Laboratory data

Fe3O4 (Fd-3m, powder, spinel, fine-grained, crystallites about 60 nm) | measured | Curie temperature 576 °C
BaFe12O19 (ceramic, hard magnetic barium ferrite) | measured | Curie temperature 450 °C
Fe2O3 (γ, maghemite, approximate) | measured | Curie temperature 600 °C
Ni (commercial purity, >99%) | measured | Curie temperature 354 °C
Fe2.82Ti0.18O4 | measured | Curie temperature 470 °C